Cu (fcc, for Cu) was studied experimentally, and its activation energy of diffusion equals 2 eV.

As measured, Ge (for Sb, 973 to 1128 K) is found to have an activation energy of diffusion of 2.41 eV.

SiO2 (amorphous, for Ni) was studied experimentally, and its activation energy of diffusion equals 1.61 eV.

Cd0.74Mn0.26Te (Cd-saturated vapour, for Cd, 723 to 1073 K) was studied experimentally, and its activation energy of diffusion equals 2.11 eV.

Fe (Im-3m, α, for H, 573 to 1173 K) was studied experimentally, and its activation energy of diffusion equals 0.083 eV.

GaSb (F-43m, zincblende, for Ga) was studied experimentally, and its activation energy of diffusion equals 3.15 eV.

As measured, GaAs (apparent activation energy, for Zn) is found to have an activation energy of diffusion of 2.49 eV.

As measured, Zr (for H) is found to have an activation energy of diffusion of 0.41 eV.

As measured, VH0.5 (β, hydrogen jumps in hydride, for H) is found to have an activation energy of diffusion of 0.41 eV.

LiAl (for Li) was studied experimentally, and its activation energy of diffusion equals 0.12 eV.

Ag2Se (polycrystal, for Ag, 423 to 553 K) was studied experimentally, and its activation energy of diffusion equals 0.12 eV.

Pb0.913In0.087 (for Pb) was studied experimentally, and its activation energy of diffusion equals 0.89 eV.

As measured, Si (vacancy component of uncorrelated self-diffusion, for Si) is found to have an activation energy of diffusion of 4.4 eV.

Li2SO4 (face-centred cubic, for Ag, 863 to 1093 K) was studied experimentally, and its activation energy of diffusion equals 0.3022 eV.

Cu (for Au) was studied experimentally, and its activation energy of diffusion equals 1.9471 eV.

As measured, Si (for Ge, 1303 to 1575 K) is found to have an activation energy of diffusion of 4.97 eV.